Magnesium orthosilicate (Mg2SiO4) is an insulator with a band gap of about 8.7 eV. MgYb2S4 exhibits a band gap of 2.5 eV.